Reported measurements

According to lab measurements, ZnSnP2 (I-42d, chalcopyrite, 298 K) has a bulk modulus of 69 GPa.
According to lab measurements, ZnFe2O4 (Fd-3m, powder, spinel, isothermal, 2nd-order Birch-Murnaghan fit, K'=4 fixed, 900 K) has a bulk modulus of 155 GPa.
According to lab measurements, Fe0.601Si0.399 (α (bcc), isothermal) has a bulk modulus of 214 GPa.
According to lab measurements, Al2O3 (corundum, adiabatic) has a bulk modulus of 254 GPa.
In the laboratory, NH4Br (solid, from single-crystal elastic constants, cubic, 320 K) shows a bulk modulus of 16 GPa.
According to lab measurements, MnO2 (pyrolusite, isothermal) has a bulk modulus of 260 GPa.
According to lab measurements, CaO (polycrystal, adiabatic, 298 K) has a bulk modulus of 106 GPa.
In the laboratory, LaSb shows a bulk modulus of 72 GPa.
According to lab measurements, MgO (periclase, adiabatic, 298 K) has a bulk modulus of 160 GPa.
In the laboratory, TiB2 (P6/mmm, hexagonal, from single-crystal elastic constants) shows a bulk modulus of 240 GPa.
In the laboratory, Mg2SiO4 (Fd-3m, ringwoodite, extrapolated value) shows a bulk modulus of 182 GPa.
In the laboratory, Ba (0 K) shows a bulk modulus of 9.3 GPa.
In the laboratory, Ge (isothermal) shows a bulk modulus of 74 GPa.
In the laboratory, NH3 (ice) shows a bulk modulus of 7.6 GPa.
In the laboratory, LiCl shows a bulk modulus of 30 GPa.
According to lab measurements, KCl (Fm-3m) has a bulk modulus of 18 GPa.
According to lab measurements, Cu0.706Zn0.294 (polycrystal, 293 K) has a bulk modulus of 112 GPa.
In the laboratory, Tb shows a bulk modulus of 40 GPa.
In the laboratory, ZnTe shows a bulk modulus of 51 GPa.
In the laboratory, MgO (polycrystal, cubic, 293 K) shows a bulk modulus of 154 GPa.
In the laboratory, Mg0.91Fe0.09SiO3 (Pnma, bridgmanite, isothermal, pressure derivative 4) shows a bulk modulus of 259 GPa.
In the laboratory, Ni (fcc, from single-crystal stiffnesses) shows a bulk modulus of 187 GPa.
According to lab measurements, InTe (8-coordinate, high-pressure phase) has a bulk modulus of 90 GPa.
According to lab measurements, Pb (polycrystal, approximate, 293 K) has a bulk modulus of 46 GPa.